Measurements on Pb3CuCl2(OH)2O2 (chloroxiphite, given as specific gravity) yield a density of 6.93 g/cm³. By experiment, one obtains for SiO2 (β-tridymite (intermediate, hexagonal), 390 K) a density of 2.24 g/cm³. Measurements on SmS1.94 yield a density of 5.6 g/cm³. By experiment, one obtains for SiC (F-43m, β, zincblende) a density of 3.211 g/cm³. By experiment, one obtains for NaCa3(UO2)(CO3)3(SO4)F(H2O)10 (schroeckingerite) a density of 2.54 g/cm³. By experiment, one obtains for Fe2P (allabogdanite) a density of 6.86 g/cm³. Measurements on Ca(Pr0.5Nb0.5)O3 (perovskite-type) yield a density of 5.102 g/cm³. Measurements on Ir (Fm-3m, fcc, 298 K) yield a density of 22.55 g/cm³. Measurements on Co (α (cubic)) yield a density of 8.789 g/cm³. Measurements on Ca2Fe(CN)6(H2O)12 (triclinic, 298 K) yield a density of 1.68 g/cm³. Measurements on Ru2Si3 (orthorhombic) yield a density of 6.96 g/cm³. By experiment, one obtains for Ga2S3 (cubic, 298 K) a density of 3.65 g/cm³. By experiment, one obtains for MnF2 (P42/mnm, rutile, 293 K) a density of 3.926 g/cm³. Measurements on MnWO4 (huebnerite) yield a density of 7.228 g/cm³. By experiment, one obtains for Yb (Fm-3m, β, fcc) a density of 6.966 g/cm³. Measurements on HgSe yield a density of 8.266 g/cm³.